The energy gap of zinc indium telluride (ZnIn₂Te₄) (1.4 eV) is narrower than that of AgIn₅S₈ (1.8 eV).